Values from experiment

In the laboratory, AgGaSe2 (I-42d, at 10600 nm, chalcopyrite, along c) shows a refractive index of 2.56.

According to lab measurements, BeO (typical value, along c) has a refractive index of 1.732.

In the laboratory, Ca(IO3)2(H2O)6 (at 532 nm, least principal value) shows a refractive index of 1.625.

According to lab measurements, Ca6Mn2(SO4)2(CO3)2(OH)12(H2O)24 (at 589 nm, jouravskite, in the basal plane) has a refractive index of 1.556.

In the laboratory, CaMgSi2O6 (at 589 nm, diopside, synthetic, least principal value) shows a refractive index of 1.664.

In the laboratory, SiC (at 589 nm, carborundum, along c) shows a refractive index of 2.697.

According to lab measurements, LiNb0.03Ta0.97O3 (at 900 nm, in the basal plane, 293 K) has a refractive index of 2.1478.

In the laboratory, ZnS (P63mc, at 589.3 nm, wurtzite, in the basal plane, 293 K) shows a refractive index of 2.356.